By experiment, one obtains for CaF2 a zone-centre TO phonon of 266 cm⁻¹.

Measurements on CdS0.77Se0.23 (A1, upper of two modes, along c) yield a zone-centre TO phonon of 240.3 cm⁻¹.

By experiment, one obtains for ZnS (cubic, 298 K) a zone-centre TO phonon of 273 cm⁻¹.

Measurements on CdS (wurtzite, E1, in the basal plane) yield a zone-centre TO phonon of 242 cm⁻¹.

By experiment, one obtains for CdTe0.9Se0.1 (main mode of mixed crystal, 293 K) a zone-centre TO phonon of 141.3 cm⁻¹.

Measurements on CdTe (F-43m, zincblende) yield a zone-centre TO phonon of 150 cm⁻¹.

By experiment, one obtains for CsCl (Pm-3m, CsCl type) a zone-centre TO phonon of 101 cm⁻¹.

Measurements on CdTe (F-43m, zincblende, 300 K) yield a zone-centre TO phonon of 140 cm⁻¹.

Measurements on EuF2 (Fm-3m, fluorite, 298 K) yield a zone-centre TO phonon of 194 cm⁻¹.

By experiment, one obtains for C (Fd-3m, diamond, TO and LO equal) a zone-centre TO phonon of 1332.5 cm⁻¹.

Measurements on AlAs (F-43m, zincblende) yield a zone-centre TO phonon of 360 cm⁻¹.

By experiment, one obtains for AlSb (F-43m, zincblende, 300 K) a zone-centre TO phonon of 317 cm⁻¹.

By experiment, one obtains for GaN (P63mc, wurtzite, A1, unstrained) a zone-centre TO phonon of 531.8 cm⁻¹.

Measurements on ZnS0.816Se0.184 (lower of two TO modes) yield a zone-centre TO phonon of 216.5 cm⁻¹.

By experiment, one obtains for InN (P63mc, film, wurtzite, polycrystalline film) a zone-centre TO phonon of 485 cm⁻¹.

By experiment, one obtains for GaN (P63mc, wurtzite, E1, zero-pressure value from fit, 298 K) a zone-centre TO phonon of 558.2 cm⁻¹.

By experiment, one obtains for ZnS (zincblende) a zone-centre TO phonon of 274 cm⁻¹.

By experiment, one obtains for NaCl (Fm-3m, NaCl structure, 80 K) a zone-centre TO phonon of 173 cm⁻¹.

Measurements on InAs (298 K) yield a zone-centre TO phonon of 220 cm⁻¹.

By experiment, one obtains for Si (single optical mode, no LO-TO splitting) a zone-centre TO phonon of 519 cm⁻¹.

Measurements on CeO2 (Fm-3m, fluorite) yield a zone-centre TO phonon of 275 cm⁻¹.

By experiment, one obtains for MnO (298 K) a zone-centre TO phonon of 268 cm⁻¹.

Measurements on ZnO (P63mc, film, wurtzite, A1, approximate, seen in 3-12 at.% Co-doped nanocrystalline layers) yield a zone-centre TO phonon of 380 cm⁻¹.

By experiment, one obtains for CdTe (F-43m, zincblende, 77 K) a zone-centre TO phonon of 142 cm⁻¹.